[measured] GaAs (at 500 nm): extinction coefficient = 0.4
[measured] LaF3 (film, at 250 nm): extinction coefficient = 0.001
[measured] Pd2Si (at 619.9 nm, hexagonal, in the basal plane): extinction coefficient = 3.072
[measured] Bi (at 24.8 nm, 298 K): extinction coefficient = 0.16
[measured] FeSi2 (film, at 619.9 nm, β, orthorhombic, epitaxial on Si): extinction coefficient = 2.854
[measured] VSi2 (P6222, at 12398 nm, C40, in the basal plane): extinction coefficient = 21.774
[measured] MoO3 (film, at 400 nm, CVD on Si at 200 °C, effective value): extinction coefficient = 0.1
[measured] Ni (at 10600 nm): extinction coefficient = 34.8
[measured] InP (at 193 nm): extinction coefficient = 2.01
[measured] Ni (at 1240 nm): extinction coefficient = 5.74
[measured] In0.53Ga0.47As (film, at 1600 nm): extinction coefficient = 0.098
[measured] ZnSe (film, at 633 nm, evaporated, includes scattering loss): extinction coefficient = 0.0029
[measured] SiO2 (at 5000 nm, quartz, in the basal plane): extinction coefficient = 0.00079
[measured] Cu (at 589 nm, 300 K): extinction coefficient = 2.81
[measured] Al (at 560 nm, 273 K): extinction coefficient = 6.85
[measured] Os (polycrystal, at 1240 nm): extinction coefficient = 4.41